Reported measurements

Experiment gives MgF2 (P42/mnm, rutile, along c, 883 K) a linear thermal expansion coefficient of 21.9 10⁻⁶/K. Experiments find that Dy (α, 100 K) has a linear thermal expansion coefficient of 4.9 10⁻⁶/K. Experiment gives Sb (273 to 373 K) a linear thermal expansion coefficient of 10 10⁻⁶/K. Experiments find that SiC (α, 298 to 1773 K) has a linear thermal expansion coefficient of 5.48 10⁻⁶/K. Experiments find that TiC (mean from room temperature to an upper limit between 540 and 980 C) has a linear thermal expansion coefficient of 7.38 10⁻⁶/K. Experiments find that CeO2 (ceramic, cubic) has a linear thermal expansion coefficient of 13 10⁻⁶/K. Experiment gives SiO2 (amorphous, fused silica, 80 K) a linear thermal expansion coefficient of -0.767 10⁻⁶/K. Experiment gives Ir (mean coefficient, 1773 K) a linear thermal expansion coefficient of 8.4 10⁻⁶/K. Experiments find that Ag2Se (orthorhombic, along b, 295 to 373 K) has a linear thermal expansion coefficient of 39.65 10⁻⁶/K. Experiments find that SiC (ceramic, hot pressed) has a linear thermal expansion coefficient of 2.8 10⁻⁶/K. Experiment gives U (α, along [010], 298 to 923 K) a linear thermal expansion coefficient of -9.3 10⁻⁶/K. Experiments find that Al2O3 (ceramic, 99.9 wt% pure, 298 to 1473 K) has a linear thermal expansion coefficient of 8.3 10⁻⁶/K.